Laboratory data

As measured, ZnS (F-43m, zincblende, 0.5 atm S2, slightly disordered zincblende, for S, 1013 to 1373 K) is found to have a diffusion prefactor D0 of 8e-05 cm²/s.

As measured, Si (mobile interstitial carbon only, not substitutional carbon, for C) is found to have a diffusion prefactor D0 of 0.44 cm²/s.

As measured, UO2 (polycrystal, for U, 1473 to 1773 K) is found to have a diffusion prefactor D0 of 0.9 cm²/s.

Pu (polycrystal, ε, for Au, 753 to 913 K) was studied experimentally, and its diffusion prefactor D0 equals 5.7e-05 cm²/s.